Laboratory data

- Hg3CrO4S2 (P21/c, at 470 nm, edoylerite, higher of two polarisations): reflectance (experimental) 19 %
- GaP (at 826.6 nm): reflectance (experimental) 27.2 %
- SnO2 (at 400 nm, cassiterite, mean over natural grains, unpolarised light): reflectance (experimental) 12.8 %
- Ge (Fd-3m, diamond, wide range in the infrared): reflectance (experimental) 36 %
- Cu (at 1060 nm, polished mirror, 2.3 nm smoothness): reflectance (experimental) 98.1 %
- NaFeS2(H2O)2 (C2/c, at 640 nm, erdite, R1, minimum of bireflectance): reflectance (experimental) 9.9 %
- InSb (at 413.3 nm, derived from measured dielectric function): reflectance (experimental) 41.6 %
- CuFe2S3 (at 700 nm, cubanite, minimum): reflectance (experimental) 43 %
- K (film, at 600 nm, 298 K): reflectance (experimental) 94.3 %
- AgFe2S3 (Cmce, at 640 nm, sternbergite, R2, higher reflectance of anisotropic section): reflectance (experimental) 38.4 %
- MgFe2O4 (magnesioferrite, visible light): reflectance (experimental) 17.5 %
- SiO2 (at 7900 nm, quartz): reflectance (experimental) 2 %